formula	elastic constant C11 (experimental) [GPa]
Tl (75 K)	44
Hg5In2Te8 (77 K)	50
TlBr (cubic, 150 K)	41
Er (P63/mmc, hcp)	84
Au (fcc)	187